Measured properties

[experimental] Ta (film, β (tetragonal), bias-sputtered film): resistivity = 200 μΩ cm
[experimental] In (293 K): resistivity = 8.7 μΩ cm